[measured] Al (Fm-3m, fcc, for Al): activation energy of diffusion = 123 kJ/mol
[measured] Ta (interstitial N, anelastic relaxation peak, 0.11% N, for N, 607 K): activation energy of diffusion = 156.9 kJ/mol
[measured] Sn (for Cd, in the basal plane, 463 to 498 K): activation energy of diffusion = 115 kJ/mol
[measured] Cu2O (for Cu): activation energy of diffusion = 151.04 kJ/mol
[measured] Ti (polycrystal, α, very low N content, for N, 723 to 973 K): activation energy of diffusion = 224 kJ/mol
[measured] Fe0.971Si0.029 (polycrystal, for Fe, 1240 to 1689 K): activation energy of diffusion = 218.5 kJ/mol
[measured] Ti (polycrystal, β, second term (Q2) of two-exponential fit, for Co, 1183 to 1923 K): activation energy of diffusion = 128.1 kJ/mol
[measured] NaCl (Fm-3m, rock salt, for Cl): activation energy of diffusion = 245 kJ/mol
[measured] Ba0.5Sr0.5Co0.8Fe0.2O3 (cubic perovskite, chemical diffusion coefficient, not tracer; oxygen-deficient (O3-delta), for O, 873 to 1073 K): activation energy of diffusion = 111 kJ/mol
[measured] Cu0.606Ni0.186Zn0.208 (polycrystal, for Zn, 1021 to 1213 K): activation energy of diffusion = 187.1 kJ/mol
[measured] In (tetragonal, for In, in the basal plane, 312 to 417 K): activation energy of diffusion = 78.5 kJ/mol
[measured] Pt (for H): activation energy of diffusion = 24.7 kJ/mol
[measured] Zr (β, for Co, 1193 to 1873 K): activation energy of diffusion = 91.4 kJ/mol
[measured] TiO (Fm-3m, sodium chloride, representative literature value, for Ti): activation energy of diffusion = 270 kJ/mol
[measured] In0.07Pb0.93 (polycrystal, for Pb, 468 to 558 K): activation energy of diffusion = 69.1 kJ/mol
[measured] In0.51Pd0.49 (polycrystal, for Pd, 1056 to 1270 K): activation energy of diffusion = 207 kJ/mol